compound, source, activation energy of diffusion [kJ/mol]
"MgO (polycrystal, intrinsic region, undoped, sintered at 1250 C, for O, 1409 to 1603 K)", experimental, 409.6
"(Ti0.5Nb0.5)2AlC (Ti-Nb interdiffusion coefficient at Matano interface composition, for Ti-Nb, 1723 to 1873 K)", experimental, 591
"Ti0.903Mn0.097 (for Ti, 1073 to 1773 K)", experimental, 177.5
"Fe0.9V0.1 (α, chemical interdiffusion, for V, 1223 to 1523 K)", experimental, 224
"Pr (for Ag, 880 to 1040 K)", experimental, 106
"CaTiSiO5 (titanite, 3He, implanted, for He)", experimental, 148
"Ca0.13Zr0.87O1.87 (Fm-3m, cubic fluorite, high-temperature regime, above 1430 C, for O)", experimental, 66.7
"U (for Cr, 1070 to 1310 K)", experimental, 102.41
"Be (polycrystal, for Ce, 1223 to 1513 K)", experimental, 303.5
"CsI (for Xe, 420 to 770 K)", experimental, 96
"Nb (bcc, for C)", experimental, 138.1
"Ti (polycrystal, β, second term (Q2) of two-exponential fit, for Mn, 1203 to 1923 K)", experimental, 141.1
"Cd (for Cd, 453 to 573 K)", experimental, 86.2
"Ag0.956In0.044 (for Ag, 773 to 1173 K)", experimental, 178.7
"U (for Fe, 1060 to 1263 K)", experimental, 50.28
"ZnS (F-43m, sphalerite, for S)", experimental, 304
"Fe (γ, for Mn)", experimental, 282
"Hf (Im-3m, β (bcc), for O)", experimental, 171
"Cu2O (for Cu, 1173 to 1323 K)", experimental, 100
"Ni (for Si, 1070 to 1250 K)", experimental, 271
"Nb (polycrystal, for Ni, 1433 to 2168 K)", experimental, 264.2
"Ag0.97Sn0.03 (for Ag, 893 to 1073 K)", experimental, 160.8
"Fe0.869Cr0.131 (for Cr, 1173 to 1673 K)", experimental, 230.7
"Mo0.23Ni0.77 (polycrystal, for Mo, 1373 to 1573 K)", experimental, 207.2
"Ti (beta, second of two exponential terms, for Mn, 1203 to 1923 K)", experimental, 243
"KAlSi3O8 (orthoclase, for Na, 773 to 1073 K)", experimental, 221
"W (volume diffusion, dilute Th, for Th, 1993 to 2523 K)", experimental, 500
"V (Im-3m, bcc, for O)", experimental, 125
"Ag (for Ni, 903 to 1200 K)", experimental, 217.3
"Zr (Zr with 1.95% O, for O, 693 K)", experimental, 201
"Ge (for Be, 900 to 1200 K)", experimental, 242
Nb (for N), experimental, 161